| compound | unit cell, lab-measured |
|---|---|
| (Cs6Cl)2Cs5(Ga15Ge9Se48) (tetragonal) | a = 14.387 Å, c = 28.012 Å |